{"formula": "SiO2 (quartz, mean over 0-100 °C, 273 to 373 K)", "source": "experimental", "heat capacity [J/(mol K)]": 48}
{"formula": "Ti (average over 0-100 °C, 273 to 373 K)", "source": "experimental", "heat capacity [J/(mol K)]": 25.3}
{"formula": "CaCO3 (R-3c, calcite, 298 K)", "source": "experimental", "heat capacity [J/(mol K)]": 81.84}
{"formula": "Y2O3 (298.15 K)", "source": "experimental", "heat capacity [J/(mol K)]": 102.6}
{"formula": "U3O8 (298.15 K)", "source": "experimental", "heat capacity [J/(mol K)]": 237.2}
{"formula": "Ce (mean over range, 273 to 373 K)", "source": "experimental", "heat capacity [J/(mol K)]": 26.26}
{"formula": "In2Se3 (α, 298.15 K)", "source": "experimental", "heat capacity [J/(mol K)]": 125.5}
{"formula": "As (metallic, 294 to 339 K)", "source": "experimental", "heat capacity [J/(mol K)]": 26}
{"formula": "Si (film, polysilicon)", "source": "experimental", "heat capacity [J/(mol K)]": 19.9}
{"formula": "Ag2S (powder, described as amorphous powder, 288 to 373 K)", "source": "experimental", "heat capacity [J/(mol K)]": 83.4}
{"formula": "NaF (298 K)", "source": "experimental", "heat capacity [J/(mol K)]": 48.86}
{"formula": "NaCl", "source": "experimental", "heat capacity [J/(mol K)]": 48}
{"formula": "GaP (cubic)", "source": "experimental", "heat capacity [J/(mol K)]": 43.8}
{"formula": "Cs (298.15 K)", "source": "experimental", "heat capacity [J/(mol K)]": 31}
{"formula": "KI (298 K)", "source": "experimental", "heat capacity [J/(mol K)]": 51.8}
{"formula": "Ge (mean over range, 273 to 373 K)", "source": "experimental", "heat capacity [J/(mol K)]": 22.4}
{"formula": "TiB2 (polycrystal, purity > 98%, 296 K)", "source": "experimental", "heat capacity [J/(mol K)]": 42.9}
{"formula": "CdTe (F-43m, zincblende, 298.15 K)", "source": "experimental", "heat capacity [J/(mol K)]": 50.2}
{"formula": "ZnSe (Kodak Irtran 4)", "source": "experimental", "heat capacity [J/(mol K)]": 48.4}
{"formula": "SnCl2 (298 K)", "source": "experimental", "heat capacity [J/(mol K)]": 79.33}
{"formula": "ZnO (300 K)", "source": "experimental", "heat capacity [J/(mol K)]": 40.62}
{"formula": "MoS3 (298.15 K)", "source": "experimental", "heat capacity [J/(mol K)]": 82.6}
{"formula": "Bi2Te3 (polycrystal, 300 K)", "source": "experimental", "heat capacity [J/(mol K)]": 124}
{"formula": "PbBr2", "source": "experimental", "heat capacity [J/(mol K)]": 81.9}
{"formula": "Al (interpolated between 295.94 and 301.60 K, 300 K)", "source": "experimental", "heat capacity [J/(mol K)]": 24.43}
{"formula": "PbTe", "source": "experimental", "heat capacity [J/(mol K)]": 50.6}
{"formula": "LiTaO3", "source": "experimental", "heat capacity [J/(mol K)]": 99}
{"formula": "Ba(OH)2 (298.15 K)", "source": "experimental", "heat capacity [J/(mol K)]": 101.6}
{"formula": "Ni (mean over 0 to 100 C, 273 to 373 K)", "source": "experimental", "heat capacity [J/(mol K)]": 26.8}
{"formula": "PtS2 (P-3m1, 298 K)", "source": "experimental", "heat capacity [J/(mol K)]": 65.8}
{"formula": "K (298 K)", "source": "experimental", "heat capacity [J/(mol K)]": 29.3}
{"formula": "Al (mean over 17 to 100 C, 290 to 373 K)", "source": "experimental", "heat capacity [J/(mol K)]": 24.5}